The band gap of UIr2Zn20 is 0 eV, as it is metallic. Ir3La is a metal (Eg = 0 eV).